Measurements on NaCl (pure crystal, for Sr, 873 to 1023 K) yield an activation energy of diffusion of 1.4 eV. By experiment, one obtains for Be (for Be, in the basal plane) an activation energy of diffusion of 1.6 eV. By experiment, one obtains for CdTe (Te saturated, for Te, 783 to 1053 K) an activation energy of diffusion of 1.4 eV. Measurements on Si (for S, 1273 to 1503 K) yield an activation energy of diffusion of 2.1 eV.